{"formula": "CdSe (amorphous Ge on cleaved CdSe, staggered gaps, with Ge, Ge's edge is higher)", "source": "measured", "size of the valence band offset [eV]": 1.3}
{"formula": "Si (amorphous, film, hydrogenated amorphous Si (PECVD) on crystalline Si; crystalline Si edge higher, with Si)", "source": "measured", "size of the valence band offset [eV]": 0.46}